Experiment gives Ta2O5 (film) a static permittivity of 19.

Experiments find that TiO2 (P42/mnm, ceramic, rutile, at 1 MHz, 351 K) has a static permittivity of 97.

Experiments find that Bi4Ti3O12 (ceramic, plate-like grains) has a static permittivity of 108.

Experiments find that Si3N4 (ceramic) has a static permittivity of 8.

Experiments find that Ba0.917Ca0.083TiO3 (ceramic, poled, along poling axis, clamped (constant strain), low signal, 298 K) has a static permittivity of 910.

Experiment gives BaTiO3 (amorphous, film, rf-sputtered film) a static permittivity of 16.

Experiments find that CaSO4(H2O)2 (tensor component 22, along b, 298 K) has a static permittivity of 5.24.

Experiments find that Ba6Ti2Nb8O30 (approximate, along c, 298 K) has a static permittivity of 220.